compound & method & elastic constant C55 [GPa] \\
\hline
FeSiO3 (ferrosilite, orthorhombic pyroxene, 298 K) & experiment & 58 \\
Mg0.8Fe0.2SiO3 (orthorhombic (bronzite)) & experiment & 75.5 \\
Cs2SO4 (orthorhombic, 293 K) & experiment & 13.19 \\
MgSiO3 (protoenstatite, 298 K) & experiment & 44 \\